Values from experiment

Experiments find that Au (film, at 400 nm, freshly evaporated) has a reflectance of 38.7 %.
Experiments find that HgS (at 540 nm, hypercinnabar) has a reflectance of 25 %.
Experiment gives Ir (at 1000 nm) a reflectance of 77 %.
Experiment gives Rb (at 488.8 nm) a reflectance of 81.6 %.
Experiment gives FeAs2 (löllingite, green light, mean over orientations) a reflectance of 57 %.
Experiment gives Cu2S (chalcocite, green light, mean over orientations) a reflectance of 30 %.
Experiment gives W (at 579 nm) a reflectance of 49 %.
Experiments find that Na (at 435 nm, computed from measured optical constants) has a reflectance of 94.8 %.
Experiment gives Mo (at 488 nm) a reflectance of 59 %.
Experiment gives Ag (film, at 1000 nm, evaporated film) a reflectance of 98.9 %.
Experiments find that Ce (at 578 nm) has a reflectance of 50 %.
Experiment gives Ti (at 1000 nm, polished surface) a reflectance of 55 %.
Experiments find that C (at 546 nm, graphite, in the basal plane) has a reflectance of 26.4 %.
Experiment gives Pt (film, at 73.6 nm, opaque film) a reflectance of 12.8 %.
Experiment gives PbBi2S4 (galenobismutite, visible) a reflectance of 42 %.
Experiments find that CuFeSe2 (at 589 nm, eskebornite, in the basal plane) has a reflectance of 36.2 %.
Experiments find that Au (film, at 1000 nm, evaporated) has a reflectance of 98.2 %.
Experiments find that Ag (film, at 10000 nm, freshly evaporated) has a reflectance of 99.5 %.
Experiments find that HgS (at 540 nm, cinnabar, maximum) has a reflectance of 29 %.
Experiment gives Cu (film, at 1611 nm) a reflectance of 97.6 %.
Experiments find that Ag (film, at 400 nm, normal incidence, mirror coating) has a reflectance of 95.6 %.
Experiment gives Cu10Bi12S23 (C2/m, at 400 nm, cuprobismutite, R2, higher of bireflectance pair, natural mineral) a reflectance of 38.7 %.
Experiments find that Ni (at 700 nm) has a reflectance of 69 %.
Experiment gives NiSb2 (Pnnm, at 546 nm, nisbite, marcasite type) a reflectance of 59.4 %.